Measured properties

composition & method & diffusion prefactor D0 [cm²/s] \\
\hline
Fe0.8185Mn0.1815 (polycrystal, for Fe, 1263 to 1573 K) & experiment & 0.64 \\
Si (interstitial diffusion, for S, 1323 to 1643 K) & experiment & 0.92 \\
MgAl2O4 (Fd-3m, spinel, for O) & experiment & 0.0022 \\
Pb0.948Tl0.052 (for Tl, 479 to 596 K) & experiment & 0.36 \\